Measured properties

[lab-measured] Si (metastable defect, for interstitial C-substitutional C pair): defect level below the conduction band = 0.17 eV
[lab-measured] Si (E-center, neutron irradiated, for vacancy-phosphorus complex): defect level below the conduction band = 0.42 eV
[lab-measured] GaP (F-43m, zincblende, shallow donor, Ga site, for Sn): defect level below the conduction band = 0.072 eV
[lab-measured] Si (electron trap, electron-irradiated n-type Si, for NiVO complex): defect level below the conduction band = 0.365 eV
[lab-measured] Si (donor, substitutional, ionisation energy, for P): defect level below the conduction band = 0.045 eV
[lab-measured] Si (double donor, singly ionized substitutional Se (A-center), for Se): defect level below the conduction band = 0.57 eV
[lab-measured] Ge (donor or acceptor, type undetermined, for Co): defect level below the conduction band = 0.31 eV
[lab-measured] Ge (substitutional, acceptor, -/2- transition, for Au): defect level below the conduction band = 0.215 eV
[lab-measured] CdTe (donor, Cd site, for V): defect level below the conduction band = 0.76 eV
[lab-measured] Ge (second acceptor level of triple acceptor, for Ag): defect level below the conduction band = 0.28 eV
[lab-measured] Ge (recombination centre from fast neutron or gamma irradiation, tentative assignment, for Ge interstitial): defect level below the conduction band = 0.2 eV
[lab-measured] Ge (substitutional, double acceptor -/2-, n-type, for Ni): defect level below the conduction band = 0.299 eV